Experimental results

## FeMgSi2O6 (at 589 nm, least principal value)
Experimental results
refractive index: 1.7079

## SiO2 (at 633 nm, quartz, zero field)
Experimental results
refractive index: 1.54

## MnSO4(H2O)4 (at 589 nm, middle principal value)
Experimental results
refractive index: 1.519

## BeAl2O4 (at 700 nm, alexandrite, Cr-doped (alexandrite), along b)
Experimental results
refractive index: 1.7436

## ZrO2 (mean index, visible light)
Experimental results
refractive index: 2.2

## (NH4)2FeCl5(H2O) (at 589 nm, orthorhombic, anisotropic crystal)
Experimental results
refractive index: 1.78

## CsAl(SO4)2(H2O)12 (at 656 nm, alum, relative to air, 288 to 298 K)
Experimental results
refractive index: 1.4562

## Pb5(VO4)3Cl (at 436 nm, vanadinite, along c)
Experimental results
refractive index: 2.505

## K6Ca2(CO3)5(H2O)6 (at 589 nm, buetschliite, in the basal plane)
Experimental results
refractive index: 1.595

## MgCO3(H2O)3 (at 589 nm, least principal value)
Experimental results
refractive index: 1.417

## Li2SO4(H2O) (at 589 nm, monoclinic, least principal value)
Experimental results
refractive index: 1.4615

## GaSe (at 1060 nm, along c, 293 K)
Experimental results
refractive index: 2.57

## NaI (Fm-3m, Tl-doped)
Experimental results
refractive index: 1.85

## LiNbO3 (approximate, visible range, along c)
Experimental results
refractive index: 2.2

## Al (at 1550 nm)
Experimental results
refractive index: 1.42

## CuFe4(SO4)6(OH)2(H2O)20 (P-1, at 589 nm, cuprocopiapite, middle principal value)
Experimental results
refractive index: 1.575

## Ni (at 520 nm, 298 K)
Experimental results
refractive index: 1.71

## CuSeO3(H2O)2 (at 589 nm, chalcomenite, least principal value)
Experimental results
refractive index: 1.71

## MgAl2O4 (mean index)
Experimental results
refractive index: 1.72

## TiO2 (polycrystal, at 632 nm)
Experimental results
refractive index: 2.22

## CaMgSiO4 (at 589 nm, monticellite, single value)
Experimental results
refractive index: 1.65

## KMgCl3(H2O)6 (at 589 nm, carnallite)
Experimental results
refractive index: 1.48

## Be3Al2Si6O18 (at 589 nm, beryl, natural emerald, trace Cr, Gachala Colombia, along c)
Experimental results
refractive index: 1.57

## Al3(OH)3(PO4)2(H2O)5 (at 589 nm, wavellite, greatest principal value)
Experimental results
refractive index: 1.545